Cu₉Al₄ is a metal, with no band gap. The band gap of CuN₃ is around 4.17 eV.